Laboratory data

Q: What Young's modulus has been measured for Ti (polycrystal, 293 K)?
A: 106 GPa.

Task: give the experimental result for Au (film, electroplated film, 50 nm indentation depth).
Answer: Young's modulus 72 GPa

Q: What Young's modulus has been measured for ZnS (FLIR grade)?
A: 74 GPa.

Q: What Young's modulus has been measured for Cu (polycrystal, annealed, oxygen-free copper, 298 K)?
A: 115 GPa.

Task: give the experimental result for GaP (derived from single-crystal elastic constants, along [100]).
Answer: Young's modulus 103 GPa

Task: give the experimental result for Mo (300 K).
Answer: Young's modulus 319 GPa

Q: What Young's modulus has been measured for SiC (vapor-liquid-solid whiskers, typical manufacturer value)?
A: 580 GPa.

Q: What Young's modulus has been measured for Ni (99.7% purity, 1073 K)?
A: 165 GPa.